Q: What diffusion prefactor D0 has been measured for Pu0.2Zr0.8 (intrinsic diffusion in alloy, for Pu)?
A: 0.6 cm²/s.

Q: What diffusion prefactor D0 has been measured for Mg (for Mg, 741 to 900 K)?
A: 1 cm²/s.

Q: What diffusion prefactor D0 has been measured for La0.75Ca0.25CrO3 (polycrystal, perovskite, Sr-Ca interdiffusion, bulk, in air, for Sr, 1173 to 1673 K)?
A: 0.0266 cm²/s.

Q: What diffusion prefactor D0 has been measured for ZrO2 (interdiffusion, for O, 1148 to 1323 K)?
A: 0.000136 cm²/s.

Task: give the experimental result for Cu (fcc, for Cu).
Answer: diffusion prefactor D0 0.33 cm²/s

Task: give the experimental result for Fe0.98Zn0.02 (interdiffusion, for Zn, 1068 to 1169 K).
Answer: diffusion prefactor D0 38 cm²/s

Q: What diffusion prefactor D0 has been measured for NiS (for Ni, along c, 998 to 1153 K)?
A: 0.011 cm²/s.

Q: What diffusion prefactor D0 has been measured for SrF2 (for Sr, 1273 to 1473 K)?
A: 10900 cm²/s.

Task: give the experimental result for Co0.15Ni0.85 (intrinsic diffusion in concentration gradient, for Ni, 1263 to 1423 K).
Answer: diffusion prefactor D0 0.0493 cm²/s

Task: give the experimental result for InP (for Cd, 973 to 1173 K).
Answer: diffusion prefactor D0 1.8 cm²/s

Q: What diffusion prefactor D0 has been measured for Sn (for In, in the basal plane, 454 to 494 K)?
A: 34.1 cm²/s.

Task: give the experimental result for Mo0.162Nb0.838 (intrinsic diffusion coefficient, for Mo).
Answer: diffusion prefactor D0 1100 cm²/s

Q: What diffusion prefactor D0 has been measured for Re (P63/mmc, hcp, for C)?
A: 0.1 cm²/s.

Task: give the experimental result for CaTiSiO5 (titanite, 3He, implanted, for He).
Answer: diffusion prefactor D0 0.0214 cm²/s

Task: give the experimental result for Sb (for Sb, in the basal plane, 773 to 893 K).
Answer: diffusion prefactor D0 16.6 cm²/s

Q: What diffusion prefactor D0 has been measured for Cu (dilute, for Co, 973 to 1348 K)?
A: 3 cm²/s.

Task: give the experimental result for Tl (hcp, self-diffusion, for Tl, along c).
Answer: diffusion prefactor D0 0.4 cm²/s

Q: What diffusion prefactor D0 has been measured for TiO1.06 (high-temperature form, defective NaCl structure, for Ti)?
A: 0.6 cm²/s.

Q: What diffusion prefactor D0 has been measured for Si (relaxed, for As, 1155 to 1393 K)?
A: 4.3 cm²/s.

Q: What diffusion prefactor D0 has been measured for Fe (δ, for H, 1667 to 1811 K)?
A: 0.00109 cm²/s.

Q: What diffusion prefactor D0 has been measured for W (volume diffusion, dilute Th, for Th, 1993 to 2523 K)?
A: 1 cm²/s.

Task: give the experimental result for Zn (polycrystal, for Zn, 473 to 688 K).
Answer: diffusion prefactor D0 0.19 cm²/s

Q: What diffusion prefactor D0 has been measured for Mo (for Ta, 2098 to 2449 K)?
A: 1.9 cm²/s.

Q: What diffusion prefactor D0 has been measured for Ag (for Cu)?
A: 0.52 cm²/s.

Q: What diffusion prefactor D0 has been measured for Co0.572Ga0.428 (polycrystal, for Ga, 1193 to 1345 K)?
A: 140 cm²/s.

Q: What diffusion prefactor D0 has been measured for Ni0.53Sb0.47 (γ, for Ni, along c, 860 to 1373 K)?
A: 0.082 cm²/s.

Task: give the experimental result for Fe (α, paramagnetic state, magnetic term alpha=0.232, for Sn, 673 to 1163 K).
Answer: diffusion prefactor D0 0.06 cm²/s

Task: give the experimental result for Si (for Li, 673 to 773 K).
Answer: diffusion prefactor D0 0.00265 cm²/s

Task: give the experimental result for Pu (γ, for Pu, 484 to 564 K).
Answer: diffusion prefactor D0 0.38 cm²/s

Task: give the experimental result for TiO2 (for Ti).
Answer: diffusion prefactor D0 0.062 cm²/s

Q: What diffusion prefactor D0 has been measured for Fe (Fm-3m, polycrystal, γ, for P, 1223 to 1573 K)?
A: 0.063 cm²/s.

Q: What diffusion prefactor D0 has been measured for AgI (for Ag, 373 to 413 K)?
A: 190 cm²/s.